Values from experiment

composition, source, density [g/cm³]
Ti (1173 K), experimental, 4.32
RbV(SO4)2(H2O)12 (293 K), experimental, 1.915
"CaAl2(OH)2Si2Al2O10 (C2/c, margarite 2M1)", experimental, 3.1
"Pu2C3 (body-centered cubic, theoretical density)", experimental, 12.7
"CdCr2O4 (cubic, 290 K)", experimental, 5.79
AlF3 (288 to 298 K), experimental, 3.07
"Ag (film, electrodeposited, no additive)", experimental, 10.502
Mn3B4, experimental, 5.99